{"formula": "K2Mg(SO4)2(H2O)6 (monoclinic)", "source": "measured", "standard entropy [J/(mol K)]": 536}
{"formula": "Dy (P63/mmc, hcp, 298 K)", "source": "measured", "standard entropy [J/(mol K)]": 74.89}
{"formula": "Mg2Al4Si5O18 (298 K)", "source": "measured", "standard entropy [J/(mol K)]": 407.1}
{"formula": "Os (298 K)", "source": "measured", "standard entropy [J/(mol K)]": 32.64}
{"formula": "HgO (yellow, 298 K)", "source": "measured", "standard entropy [J/(mol K)]": 73.2}
{"formula": "NaBF4 (298 K)", "source": "measured", "standard entropy [J/(mol K)]": 145.31}
{"formula": "NaClO3 (298 K)", "source": "measured", "standard entropy [J/(mol K)]": 129.7}
{"formula": "As (α, hexagonal, 298.15 K)", "source": "measured", "standard entropy [J/(mol K)]": 36}